| formula | Young's modulus [GPa], experimental |
|---|---|
| Si3N4 (ceramic, commercial sintered grade SN282, 298 K) | 304 |